Task: give the experimental result for NbSe2 (2H, McMillan).
Answer: electron–phonon coupling constant 1

Q: What electron–phonon coupling constant has been measured for BaFe2As2?
A: 0.15.

Q: What electron–phonon coupling constant has been measured for Tl (P63/mmc, hcp, tunnelling)?
A: 0.78.

Q: What electron–phonon coupling constant has been measured for Al (fcc, tunnelling)?
A: 0.42.

Q: What electron–phonon coupling constant has been measured for Al (from measured Tc with mu* = 0.13, McMillan)?
A: 0.38.

Q: What electron–phonon coupling constant has been measured for (Mo0.4Ru0.6)80P20 (amorphous, Coulomb pseudopotential taken as 0.13, McMillan)?
A: 0.65.

Q: What electron–phonon coupling constant has been measured for La0.85Y0.15 (P63/mmc, dhcp, from Tc and Debye temperature with mu* = 0.17, McMillan)?
A: 0.72.

Q: What electron–phonon coupling constant has been measured for Pb0.95In0.05 (film, tunnelling, 1.17 K)?
A: 1.56.

Q: What electron–phonon coupling constant has been measured for Mo (from Tc with mu* = 0.13, McMillan)?
A: 0.44.

Q: What electron–phonon coupling constant has been measured for Nb (not corrected for spin fluctuations, tunnelling)?
A: 1.04.

Task: give the experimental result for V3Si (Pm-3n, A15).
Answer: electron–phonon coupling constant 0.96

Q: What electron–phonon coupling constant has been measured for W (empirical, from tunnelling, Tc and specific heat)?
A: 0.28.

Task: give the experimental result for Nb3Ge (Pm-3n, film, A15).
Answer: electron–phonon coupling constant 1.64

Task: give the experimental result for Zn.
Answer: electron–phonon coupling constant 0.38

Task: give the experimental result for Cu3Au (ordered, ordered (annealed) alloy, point-contact lambda derived from spectra, 4.2 K).
Answer: electron–phonon coupling constant 0.13

Task: give the experimental result for Tl (from measured Tc with mu* = 0.13, McMillan).
Answer: electron–phonon coupling constant 0.71

Q: What electron–phonon coupling constant has been measured for Nb0.139Mo0.323Ru0.347Rh0.091Pd0.100 (P63/mmc, hcp)?
A: 0.66.

Task: give the experimental result for Al (McMillan).
Answer: electron–phonon coupling constant 0.38

Q: What electron–phonon coupling constant has been measured for PbMo6Se8 (R-3, Chevrel phase)?
A: 0.64.

Task: give the experimental result for Nb (deduced from experiment).
Answer: electron–phonon coupling constant 1.33

Task: give the experimental result for Hf (from Tc and Debye temperature, mu* = 0.13, McMillan).
Answer: electron–phonon coupling constant 0.34

Task: give the experimental result for V3Si (Pm-3n, A15).
Answer: electron–phonon coupling constant 0.86

Q: What electron–phonon coupling constant has been measured for In0.73Tl0.27 (fct, tunnelling)?
A: 0.933.

Task: give the experimental result for V3Ga (A15).
Answer: electron–phonon coupling constant 0.86